{"formula": "CuO (tenorite)", "source": "measured", "monoclinic angle β [°]": 99}
{"formula": "(NH4)3H(SO4)2 (II, 298 K)", "source": "measured", "monoclinic angle β [°]": 102}
{"formula": "CoGe (Ni3Sn4 type)", "source": "measured", "monoclinic angle β [°]": 101}
{"formula": "Cs11Rb2O3 (223 K)", "source": "measured", "monoclinic angle β [°]": 109}